Experimental results

[measured] CeCu2Si2 (ambient pressure): superconducting temperature = 0.7 K
[measured] V3Au (Pm-3n, A15, ordered crystalline state): superconducting temperature = 3 K
[measured] Nb3Ge (Pm-3n, A-15, onset of very broad transition, splat-cooled, approximate stoichiometry): superconducting temperature = 17 K
[measured] NbC0.3N0.7 (Fm-3m, rocksalt, approximate, 1% vacancies): superconducting temperature = 18 K
[measured] Ti0.5Nb0.1V0.4: superconducting temperature = 7.8 K
[measured] YBa2Cu3O6.95 (perovskite layers): superconducting temperature = 94 K
[measured] Nb3Sn (A15): superconducting temperature = 18.3 K
[measured] V3Si (Pm-3n, polycrystal, A15, stoichiometric, arc-melted): superconducting temperature = 16.3 K
[measured] Ta (zero field): superconducting temperature = 4.48 K
[measured] V3Pt (Pm-3n, A15): superconducting temperature = 3 K
[measured] Zr2Fe: superconducting temperature = 0.17 K
[measured] MoN0.85 (amorphous, film, onset, on fused silica): superconducting temperature = 4.7 K
[measured] B2Ru3Th (hP6 CaCu5 type): superconducting temperature = 1.79 K
[measured] YBa2Cu3O7 (approximate maximum, at full oxygen content): superconducting temperature = 93 K
[measured] Li0.30WO3 (hexagonal): superconducting temperature = 2.2 K
[measured] ZrB (Fm-3m, NaCl type): superconducting temperature = 3.4 K
[measured] Pb (film, heavily disordered, vapor quenched onto substrate below 6 K): superconducting temperature = 7.03 K
[measured] KBi2 (Fd-3m, C15): superconducting temperature = 3.57 K
[measured] NdRh4B4 (CeCo4B4 type): superconducting temperature = 5.4 K
[measured] Au2Bi (half of normal resistance lost): superconducting temperature = 1.7 K
[measured] Ru2Sc1.2 (P63/mmc, C14): superconducting temperature = 1.67 K
[measured] KOs2O6 (beta-pyrochlore): superconducting temperature = 9.6 K
[measured] Nb3Sn (Pm-3n, A15, irradiated by 12.8 MeV protons, fluence 1x10^18 cm^-2): superconducting temperature = 12.4 K
[measured] Bi2Sr2CaCu2O8 (Bi2212, near optimally doped, submicron mesa of 10 intrinsic junctions): superconducting temperature = 89 K